Reported measurements

| composition | piezoelectric coefficient d33 [pC/N], lab-measured |
|---|---|
| Bi0.5Na0.5TiO3 (ceramic) | 75 |
| Bi3TiNbO9 (ceramic, conventional solid-state sintering) | 7 |
| CdSe (hexagonal, class 6mm) | 7.8 |
| K0.5Na0.5NbO3 (ceramic) | 120 |
| Bi0.4Pb0.6Sc0.2Fe0.2Ti0.6O3 (film, perovskite, effective value, sol-gel film on platinized Si substrate) | 42 |